Experiment gives NaGeON a unit cell of a = 5.584 Å, b = 7.403 Å, c = 5.037 Å. Experiments find that CuPdF6 (monoclinic) has a unit cell of a = 8.59 Å, b = 4.87 Å, c = 13.61 Å.